Values from experiment

Bi12SiO20 (trap-limited, under illumination, dc field 12 kV/cm, drift, 298 K) | measured | electron mobility 0.014 cm²/(V s)
C (diamond) | measured | electron mobility 1900 cm²/(V s)
CdP4 (monoclinic) | measured | electron mobility 150 cm²/(V s)
SiC (4H, along c) | measured | electron mobility 650 cm²/(V s)
ZnO (film, 5e+20 carriers per cm³, undoped, rf sputtered, Hall) | measured | electron mobility 27 cm²/(V s)
Ag (Hall, 298 K) | measured | electron mobility 51.6 cm²/(V s)
C (Fd-3m, diamond, typical value, depends on purity, 298 K) | measured | electron mobility 1800 cm²/(V s)
ZnS (P63mc, wurtzite) | measured | electron mobility 100 cm²/(V s)
Ge (diamond, 300 K) | measured | electron mobility 3600 cm²/(V s)
InN (film, 3e+16 carriers per cm³, n-type, reactively sputtered, 150 K) | measured | electron mobility 5000 cm²/(V s)
GaP (guide value for pure material, 298 K) | measured | electron mobility 230 cm²/(V s)
InP (film, MOVPE layer, alkyl phosphorus source, approximate, 300 K) | measured | electron mobility 3800 cm²/(V s)
PbTe (fcc, 300 K) | measured | electron mobility 1620 cm²/(V s)
Ga0.47In0.53As (film, n-type, Se-doped 1e16 to 1e18 cm-3, on semi-insulating InP:Fe, 300 K) | measured | electron mobility 11000 cm²/(V s)
Si (Fd-3m, diamond, undoped, low field, 298 K) | measured | electron mobility 1450 cm²/(V s)
BaSnO3 (Pm-3m, cubic perovskite, doped with a few percent La, 298 K) | measured | electron mobility 320 cm²/(V s)
Mg3Sb2 (298 K) | measured | electron mobility 20 cm²/(V s)
Ge (minority carriers in p-type, drift) | measured | electron mobility 3600 cm²/(V s)
GaAs (F-43m, zincblende, pure, 300 K) | measured | electron mobility 8500 cm²/(V s)
HgS (cinnabar (α, hexagonal)) | measured | electron mobility 45 cm²/(V s)
SnO2 (PVT-grown, n = 6-8e17 cm-3 at room temperature, approximate maximum, Hall, 125 K) | measured | electron mobility 400 cm²/(V s)
ZnO (film, 2e+20 carriers per cm³, n-type, Li-implanted at 50 keV, annealed at 750 °C, Hall, 298 K) | measured | electron mobility 20.2 cm²/(V s)
Ge (Fd-3m, 1e+14 carriers per cm³, diamond, lattice mobility, injected minority carriers, drift, 300 K) | measured | electron mobility 3900 cm²/(V s)
InAs (peak value, 77 K) | measured | electron mobility 170000 cm²/(V s)
LiZnP (F-43m) | measured | electron mobility 5.7 cm²/(V s)
GaAs (film, 6.6e+14 carriers per cm³, undoped n-type vapour-grown epitaxial layer; carrier density at 300 K, Hall, 77 K) | measured | electron mobility 70000 cm²/(V s)
SbSI (290 K) | measured | electron mobility 50 cm²/(V s)
Pb0.91Sn0.09Te (2.4e+17 carriers per cm³, n-type, Hall, 4.2 K) | measured | electron mobility 540000 cm²/(V s)
InSb (majority carrier, lightly doped, 300 K) | measured | electron mobility 80000 cm²/(V s)
CdSe (P63mc, wurtzite) | measured | electron mobility 650 cm²/(V s)
Bi2Te3 (film, 1e+20 carriers per cm³, layered-smooth PLD film, 298 K) | measured | electron mobility 90.6 cm²/(V s)
Bi1.04Cu1.05Se0.99Br0.01O (1.5e+16 carriers per cm³, n-type at this temperature, mixed conduction, Hall, 373 K) | measured | electron mobility 2.45 cm²/(V s)